Reported measurements

Task: give the experimental result for Ca4.35Mg0.65Nb2TiO12 (ceramic, at microwave frequencies).
Answer: static permittivity 41

Q: What static permittivity has been measured for Ba0.4Ca0.1Sr0.5Ti0.9Zr0.1O3 (ceramic, perovskite, at 100 kHz, 298 K)?
A: 1700.

Q: What static permittivity has been measured for Sr5Nb4TiO17 (at 10 kHz, earlier literature value)?
A: 57.

Task: give the experimental result for CaCO3 (aragonite, along b).
Answer: static permittivity 7.7